Measured properties

As measured, CaCl2 (hydrophilite) is found to have a density of 2.15 g/cm³.

As measured, SiO2 (seifertite) is found to have a density of 4.3 g/cm³.

MgCO3 (R-3c, magnesite, 299 K) was studied experimentally, and its density equals 3.009 g/cm³.

As measured, K (Im-3m, bcc (A2), 293 K) is found to have a density of 0.8621 g/cm³.